According to lab measurements, HfC (293 to 1273 K) has a linear thermal expansion coefficient of 5.6 10⁻⁶/K.
According to lab measurements, V (300 K) has a linear thermal expansion coefficient of 7.84 10⁻⁶/K.
In the laboratory, AlN (P63mc, wurtzite, along c) shows a linear thermal expansion coefficient of 2.7 10⁻⁶/K.
According to lab measurements, Fe (Im-3m, α (bcc), approximate) has a linear thermal expansion coefficient of 13 10⁻⁶/K.
According to lab measurements, Mg2SiO4 (forsterite, axis labelled X, along X, 293 to 873 K) has a linear thermal expansion coefficient of 13.6 10⁻⁶/K.
According to lab measurements, Ni (polycrystal, 99.99% pure, annealed, 273 to 373 K) has a linear thermal expansion coefficient of 13.3 10⁻⁶/K.
According to lab measurements, LaSi2 (843 to 1343 K) has a linear thermal expansion coefficient of 11 10⁻⁶/K.
In the laboratory, Al2O3 (ceramic, 99.5% purity, dense, 473 to 673 K) shows a linear thermal expansion coefficient of 7.8 10⁻⁶/K.
In the laboratory, BN (ceramic, hot-pressed, parallel to pressing direction, 573 K) shows a linear thermal expansion coefficient of 10.15 10⁻⁶/K.
In the laboratory, Zn (283 to 373 K) shows a linear thermal expansion coefficient of 26.28 10⁻⁶/K.
According to lab measurements, MgAl2O4 (Fd-3m, normal spinel, 313 K) has a linear thermal expansion coefficient of 6 10⁻⁶/K.
In the laboratory, Ca2SiO4 (β, mean over a temperature range) shows a linear thermal expansion coefficient of 14.4 10⁻⁶/K.
According to lab measurements, LiF (W-doped scintillator) has a linear thermal expansion coefficient of 37 10⁻⁶/K.
In the laboratory, Cu (373 K) shows a linear thermal expansion coefficient of 16.4 10⁻⁶/K.
According to lab measurements, KTaO3 (Pm-3m, perovskite, cubic, 283 K) has a linear thermal expansion coefficient of 5.3 10⁻⁶/K.
In the laboratory, RbCl (Fm-3m, rock-salt, 10.695 K) shows a linear thermal expansion coefficient of 0.0907 10⁻⁶/K.
In the laboratory, La2O3 (298 K) shows a linear thermal expansion coefficient of 12.6 10⁻⁶/K.
In the laboratory, CsF (Fm-3m, rock-salt, 3 K) shows a linear thermal expansion coefficient of 0.0018 10⁻⁶/K.
According to lab measurements, Al2O3 (sapphire, along 60° to c, 298 K) has a linear thermal expansion coefficient of 5.8 10⁻⁶/K.
According to lab measurements, Ti (100 K) has a linear thermal expansion coefficient of 4.59 10⁻⁶/K.
According to lab measurements, TiC (Fm-3m, B1 (NaCl)) has a linear thermal expansion coefficient of 7.95 10⁻⁶/K.
According to lab measurements, LaCrO3 (ceramic, 298 to 773 K) has a linear thermal expansion coefficient of 7.6 10⁻⁶/K.
According to lab measurements, CaO (293 to 1473 K) has a linear thermal expansion coefficient of 13.57 10⁻⁶/K.
According to lab measurements, Cu0.951Zn0.049 (Fm-3m, α (fcc), 273 to 573 K) has a linear thermal expansion coefficient of 18.1 10⁻⁶/K.